compound, source, density [g/cm³]
"Ti3Al (α2, ordered hexagonal close packed)", experimental, 4.2